Values from experiment

FeTaO4 (P42/mnm, C4 (rutile) type) was studied experimentally, and its unit cell equals a = 4.68 Å, c = 3.05 Å.
CoDyC2 (CeNiC2 type) was studied experimentally, and its unit cell equals a = 3.54 Å, b = 4.51 Å, c = 6.04 Å.
Zn61.9Mg24.1Er13.9 ((Zn,Mg)5RE type, hexagonal) was studied experimentally, and its unit cell equals a = 8.91 Å, c = 9.27 Å.
As measured, Au3Cu2PbTe2 (bilibinskite, cubic pseudocell, natural mineral) is found to have a unit cell of a = 4.09 Å.
BeO (P63mc, wurtzite) was studied experimentally, and its unit cell equals a = 2.7 Å, c = 4.38 Å.
As measured, W25O74 (α) is found to have a unit cell of a = 11.9 Å, b = 3.83 Å, c = 59.64 Å.
As measured, Nb0.67N0.33 (β, hexagonal) is found to have a unit cell of a = 3.05 Å, c = 5 Å.
Be3Al2Si6O18 (P6/mcc, beryl) was studied experimentally, and its unit cell equals a = 9.21 Å, c = 9.17 Å.
La0.6Sr0.4FeO2.992 (powder, rhombohedral, unquenched, hexagonal axes, 298 K) was studied experimentally, and its unit cell equals a = 5.53 Å, c = 13.44 Å.
As measured, (NH4)2(PO3OH) (phosphammite) is found to have a unit cell of a = 11.04 Å, b = 6.7 Å, c = 8.03 Å.
As measured, Gd2C3 (I-43d, Pu2C3 type) is found to have a unit cell of a = 8.34 Å.
Ti0.5Al0.5N (Fm-3m, powder, NaCl structure, made by mechanical alloying in nitrogen) was studied experimentally, and its unit cell equals a = 4.17 Å.
ZnMnTi3O8 (ordered spinel, cubic) was studied experimentally, and its unit cell equals a = 8.45 Å.
As measured, ErCo4Ge2 (P42/mnm, ZrFe4Si2 type) is found to have a unit cell of a = 7.22 Å, c = 3.74 Å.
Fe1.96Ti0.48Zn0.01Mn0.02Al0.04O4 (titanomaghemite) was studied experimentally, and its unit cell equals a = 8.35 Å.
Mg2Ni was studied experimentally, and its unit cell equals a = 5.21 Å, c = 13.24 Å.